formula	thermal conductivity (lab-measured) [W/(m K)]
Pt (1200 K)	83
Rh (highest-purity specimen, 100 K)	190
Te (highest-purity specimen, 100 K)	11
TlBr (273 K)	0.795
GaN (bulk HVPE-grown, along c, 300 K)	251
ZnS (ceramic)	15.4
(ZrO2)0.97(Y2O3)0.03 (ceramic)	2
Pt (373 K)	71.6
W2B5 (ceramic, pressed and sintered, 298 K)	32
Sn (77 K)	80
TiO2 (ceramic, rough guide value, 1473 K)	3.3
Si3N4 (ceramic, commercial sintered ceramic)	25
Be (1073 K)	87.9
KI (typical value, depends on purity and specimen size, 0.4 K)	6
Pt (93 K)	75.3
Sc1.94Yb0.06O3 (Ia-3, bixbyite, 3 mol% Yb doped, 298 K)	6.4
Ti (P63/mmc, polycrystal, alpha (hcp), commercial purity, 673 K)	15
PrB6 (ceramic, lattice part, total minus Wiedemann-Franz electronic part, hot-pressed, 298 K)	7.11
Al2O3 (R-3c, ruby, Cr3+-doped laser crystal, along c)	35
Ag0.01Sn0.99Se (polycrystal, p-type, perpendicular to pressing direction, 823 K)	0.66
Zr (crystal bar, 366 K)	20.4
Pb0.98Na0.02Te (lattice part, 298 K)	2.83
C (ceramic, graphite, 1273 K)	63
Mo (>99% pure)	142